Measured properties

## Cu2Mo6Se8 (Mo6PbS8 type, hR15)
Experimental results
superconducting temperature: 5.9 K

## Nb3Ge (Pm-3n, film, A15, resistive onset, 2900 A sputtered film, target Nb/Ge 2.8, possible traces of Nb5Ge3)
Experimental results
superconducting temperature: 22.6 K

## Pb2Sr2La0.5Ca0.5Cu3O8 (Cmmm, maximum value)
Experimental results
superconducting temperature: 70 K

## B4ErRh4 (B4CeCo4 type (tP18))
Experimental results
superconducting temperature: 8.7 K

## Tl2Ba2Ca2Cu3O10 (optimal Tc, nominal oxygen content)
Experimental results
superconducting temperature: 128 K

## ErRh1.1Sn3.6 (re-entrant superconductor; phase II or III, not distinguished)
Experimental results
superconducting temperature: 1.31 K

## TiV
Experimental results
superconducting temperature: 6.14 K

## Hg0.9Pb0.1Ba2Ca2Cu3O8 (P4/mmm, tetragonal)
Experimental results
superconducting temperature: 118 K

## Ir2La (Fd-3m, C15)
Experimental results
superconducting temperature: 0.48 K

## La1.85Sr0.15CuO4
Experimental results
superconducting temperature: 32 K

## Re (hexagonal close-packed)
Experimental results
superconducting temperature: 1.7 K

## KC4 (synthesized under high pressure)
Experimental results
superconducting temperature: 5.5 K